Laboratory data

Task: give the experimental result for Tb (basal plane spiral).
Answer: Néel temperature 230 K

Q: What Néel temperature has been measured for La0.85Ce0.15Fe12B6?
A: 22 K.

Q: What Néel temperature has been measured for Fe0.62Ti0.38 (approximate)?
A: 260 K.

Q: What Néel temperature has been measured for DyAg2In (Fm-3m, L2_1 (Heusler))?
A: 3.5 K.

Task: give the experimental result for BaCo2(PO4)2 (polycrystal, trigonal BaMg2(AsO4)2 type, helical structure, coexisting with collinear antiferromagnetic one).
Answer: Néel temperature 3.8 K

Q: What Néel temperature has been measured for Sr0.5Ba0.5MnO3 (ceramic)?
A: 200 K.

Task: give the experimental result for TbPO4 (I41/amd, zircon, upper of two magnetic transitions, second at 2.13 K).
Answer: Néel temperature 2.3 K

Task: give the experimental result for KMn0.66Ni0.34F3.
Answer: Néel temperature 134 K

Task: give the experimental result for NpPt3 (sample 1, resistance kink).
Answer: Néel temperature 29 K

Task: give the experimental result for MnTe2.
Answer: Néel temperature 84 K

Task: give the experimental result for UPd2Al3.
Answer: Néel temperature 14 K

Task: give the experimental result for YNiO3 (perovskite).
Answer: Néel temperature 145 K

Q: What Néel temperature has been measured for MnBr2 (hexagonal)?
A: 2.2 K.

Q: What Néel temperature has been measured for RbCuAl(PO4)2 (weak ferromagnetic component)?
A: 10 K.

Q: What Néel temperature has been measured for Mn (γ, metastable phase)?
A: 450 K.

Task: give the experimental result for CeFeAsO (Fe antiferromagnetic ordering, approximate).
Answer: Néel temperature 140 K

Task: give the experimental result for CrAs0.5Sb0.5 (polycrystal, hexagonal, on cooling, approximate, traces of orthorhombic phase).
Answer: Néel temperature 150 K

Q: What Néel temperature has been measured for CeCu2Si2?
A: 0.7 K.

Q: What Néel temperature has been measured for SmFeAsO (Cmme, orthorhombic, Fe sublattice, spin-density wave)?
A: 140 K.

Q: What Néel temperature has been measured for Ba2NiF6 (I4/mmm, tetragonal)?
A: 93 K.

Task: give the experimental result for CoAl2O4.
Answer: Néel temperature 6 K

Q: What Néel temperature has been measured for RbFe(MoO4)2 (zero field)?
A: 3.9 K.

Q: What Néel temperature has been measured for Cr1.996Fe0.004O3 (R-3c, corundum)?
A: 305 K.

Task: give the experimental result for FeF2.
Answer: Néel temperature 78 K